Laboratory data

[measured] AgSbS2 (miargyrite): density = 5.4 g/cm³
[measured] Cd (273 K): density = 8.7 g/cm³
[measured] Bi2S3 (bismuthinite, natural mineral): density = 6.5 g/cm³
[measured] Cu3.12Pb0.12Bi2.88S5I2 (orthorhombic, calculated from X-ray cell): density = 6.6 g/cm³